Values from experiment

composition, source, standard entropy [J/(mol K)]
IrF6 (298 K), experimental, 247.7
"Re2O7 (orthorhombic, 298 K)", experimental, 207.1